Reported measurements

compound, source, reflectance [%]
"IrAs2 (P21/c, at 546 nm, iridarsenite, R2, natural grain with minor Ru)", experimental, 46